Reported measurements

formula, source, defect level below the conduction band [eV]
"GaN (doubly charged donor, radiation defect, for Ga interstitial)", experimental, 0.8
"Ge (donor, unirradiated oxygen-doped, for oxygen complex (two O atoms, GeO2 complex))", experimental, 0.2
"Si (acceptor, for Co)", experimental, 0.59
"GaAs (deep donor, stable configuration, for EL2 (As antisite-related defect))", experimental, 0.75
"Si (electron trap, electron-irradiated n-type, one of two divacancy levels, for divacancy)", experimental, 0.23
"Si (acceptor, defect configuration uncertain, for Pt)", experimental, 0.28
"Si (donor level, interstitial hydrogen, for H)", experimental, 0.16
"Ge (third acceptor level, substitutional, for Au)", experimental, 0.04